Measured properties

## NiTh(NO3)6(H2O)8 (at 589 nm, greatest principal value)
Experimental results
refractive index: 1.549

## BaF2 (at 1529.52 nm, 298 K)
Experimental results
refractive index: 1.4661